By experiment, one obtains for In2O3 (Ia-3, C-type rare-earth sesquioxide, average over irregular six-fold coordination, for In-O) a bond length of 2.18 Å.
Measurements on Sn (β, white, tetragonal, for Sn-Sn) yield a bond length of 3.022 Å.
By experiment, one obtains for Lu (for Lu-Lu, 298 K) a bond length of 3.43 Å.
Measurements on Ti(ClO4)4 (C2/c, monoclinic, shortest, for Ti-O, 173 K) yield a bond length of 2.042 Å.
Measurements on Zr (for Zr-Zr) yield a bond length of 3.19 Å.
By experiment, one obtains for KHF2 (F-H-F distance within HF2- ion, for F-F) a bond length of 2.26 Å.
By experiment, one obtains for Y0.6Pr0.4Ba2Cu3O7 (orthorhombic, Pr-O(3) bond, shared Y/Pr site, for Pr-O) a bond length of 2.412 Å.
Measurements on Ba1.14Mo8O16 (triclinic, Mo(1)-O(2'), regular clusters, for Mo-O) yield a bond length of 2.095 Å.
By experiment, one obtains for Ca2Fe(PO4)2(H2O)4 (anapaite, mean over PO4 tetrahedra, for P-O) a bond length of 1.542 Å.
Measurements on Co3O4 (Fd-3m, spinel, octahedral Co3+ site, for Co-O) yield a bond length of 1.915 Å.
By experiment, one obtains for CsCl (six-coordinated solid, probably near melting point, for Cs-Cl) a bond length of 3.57 Å.
By experiment, one obtains for SmF3 (YF3 type, single value for 9-fold coordination, for Sm-F) a bond length of 2.39 Å.